composition	Néel temperature (measured) [°C]
Eu	-184
FeS (troilite)	315